Ta (bcc, for Ta) | experimental | diffusion prefactor D0 0.12 cm²/s
Al2O3 (above 1600 C, for O) | experimental | diffusion prefactor D0 1900 cm²/s
Ca5(PO4)3F (apatite, Durango apatite, for He, 373 to 573 K) | experimental | diffusion prefactor D0 50 cm²/s
Zr (polycrystal, β, for Fe) | experimental | diffusion prefactor D0 0.04 cm²/s
Pb (for Pb, 447 to 595.6 K) | experimental | diffusion prefactor D0 0.281 cm²/s
NaCl (high-temperature intrinsic region, for Na) | experimental | diffusion prefactor D0 3.1 cm²/s
CdTe (film, bulk diffusion of CdS into CdTe, in CdCl2 and O2 vapour, for S) | experimental | diffusion prefactor D0 2.4e+07 cm²/s
Al (fcc, for Mg) | experimental | diffusion prefactor D0 1.2 cm²/s